Measurements on NaCl (195 K) yield a density of 2.1891 g/cm³.